compound	band gap (measured) [eV]
ZnO0.7S0.3 (film)	2.7